formula	cohesive energy (measured) [kJ/mol]
Ta (atomisation enthalpy)	782
BaO (atomization energy of the solid, per formula unit)	982
Ge (enthalpy of formation of gaseous atoms at 298 K, 298 K)	376.6
Sr (standard enthalpy of vaporization to monatomic gas at 298 K, 298 K)	164
Ag (enthalpy of atomization at 298 K, 298 K)	284.55
Sn (sublimation enthalpy)	293
Sr (sublimation enthalpy to monatomic gas at 298 K, 298 K)	160.7
Yb (sublimation enthalpy at 25 C, 298 K)	160.06
Tb (standard enthalpy of atomisation)	393
Pt (standard atomization enthalpy)	565
Fe (enthalpy of atomization at 298 K, 298 K)	416.3
Pu (enthalpy of atomization from standard state, 298 K)	352